Values from experiment

[measured] CoSb3 (1.3e+19 carriers per cm³, skutterudite, Ni-doped, n-type, 298 K): thermal conductivity = 0.048 W/(cm K)
[measured] SiC (semi-insulating substrate): thermal conductivity = 4 W/(cm K)
[measured] Ga0.82In0.18Sb (polycrystal, n- or p-type, Te or Zn doped, 300 K): thermal conductivity = 0.09 W/(cm K)
[measured] AlSb (300 K): thermal conductivity = 0.54 W/(cm K)
[measured] GaAs (F-43m, zincblende): thermal conductivity = 0.5 W/(cm K)
[measured] ZnS (300 K): thermal conductivity = 0.27 W/(cm K)
[measured] Al2O3 (ceramic, 99 wt% Al2O3, 573 K): thermal conductivity = 0.159 W/(cm K)
[measured] Eu (provisional value, 298.2 K): thermal conductivity = 0.139 W/(cm K)